Values from experiment

Experiments find that Ag1.2Mo6Se8 (R-3, hR15 (Mo6PbS8 type)) has a superconducting temperature of 5.9 K.